compound, source, hole mobility [m²/(V s)]
"InSb (p-type, 300 K)", measured, 0.08
"GaAs (intrinsic, 300 K)", measured, 0.032
"GaP (F-43m, zincblende, highest reported value, Hall, 300 K)", measured, 0.015
"C (Fd-3m, diamond, highest value, Hall, 300 K)", measured, 0.14
Ge (293 K), measured, 0.23
"Si (corrected for carrier velocity spread, 300 K)", measured, 0.048
"Ge (photoexcited holes under room-temperature background radiation, Cu-doped, donors 1.7e13, acceptors 2.2e15 cm-3, Hall, 15 K)", measured, 14
BP (300 K), measured, 0.03
"Si (intrinsic, drift, 300 K)", measured, 0.05
"Ge (intrinsic, drift, 300 K)", measured, 0.2
"C (P63/mmc, polycrystal, 2e+18 carriers per cm³, graphite, majority holes, hot pressed and annealed, in the basal plane, Hall, 77 K)", measured, 6.2
"Pb0.93Sn0.07Se (Fm-3m, NaCl type, 77 K)", measured, 3
"Pb0.8Sn0.2Te (film, p-type epitaxial layer, hole concentration up to 2e17 cm-3, low temperature (apparently 77 K))", measured, 2
"CdSe (P63mc, wurtzite, highest reported value, Hall, 300 K)", measured, 0.004
"InAs (zincblende, 298 K)", measured, 0.05
Ge (78 K), measured, 4.5
SiC (4H), measured, 0.011
InAs (298 K), measured, 0.03
"Ge (p-type, Zn-doped, 14 K)", measured, 8.5